FeNbO4 (monoclinic) by measurement -> Néel temperature 36.81 K
CeTiO3 (perovskite) by measurement -> Néel temperature 136 K
CsFeCl3(H2O)2 (Pcca) by measurement -> Néel temperature 12.6 K
Sm0.15Ca0.85MnO3 (ceramic, perovskite, C-type AFM majority phase, coupled to orthorhombic-monoclinic transition) by measurement -> Néel temperature 125 K
Eu (helical order) by measurement -> Néel temperature 91 K
NdRh4B4 (upper of two magnetic transitions, modulation along [100]) by measurement -> Néel temperature 1.5 K
NdCo2Ge2 by measurement -> Néel temperature 26 K
MnBi4Te7 (P-3m1) by measurement -> Néel temperature 13 K
Mn3Pt0.95Rh0.05 by measurement -> Néel temperature 465 K
Fe2As (P4/nmm, Cu2Sb type) by measurement -> Néel temperature 353 K
PrNi2Si2 by measurement -> Néel temperature 20 K
ErNiGe2 (Cmcm, CeNiSi2 type) by measurement -> Néel temperature 2.5 K